Measured properties

formula & method & Seebeck coefficient [μV/K] \\
\hline
Bi2(Te0.70Se0.30)3 (film, 9e+18 carriers per cm³, n-type, 298 K) & experiment & -276 \\
Ti (orientation average, 150 K) & experiment & 0 \\
Tl5Te3 (In5Bi3 type, 320 K) & experiment & 18 \\
Cr11Ge19 (80 K) & experiment & 10 \\
Mo (older Pb reference scale, 300 K) & experiment & 5.57 \\
Ag (300 K) & experiment & 1.5 \\
VAl11 & experiment & -0.3 \\
Ce & experiment & 4.39 \\
Mg2Si0.4Sn0.6 (1.7e+20 carriers per cm³, n-type, Sb-doped (y = 0.015), 298 K) & experiment & -132 \\
Au (273 K) & experiment & 1.6 \\
Pt (Fm-3m, fcc, 273 K) & experiment & -4.3 \\
Nd (1000 K) & experiment & -1.2 \\